Reported measurements

compound & method & linear thermal expansion coefficient [10⁻⁶/K] \\
\hline
RbTiOPO4 (orthorhombic, along a) & experiment & 10.1 \\